Measured properties

Mn2O3 was studied experimentally, and its Néel temperature equals 80 K.
As measured, NiO (Fm-3m, NaCl type) is found to have a Néel temperature of 525 K.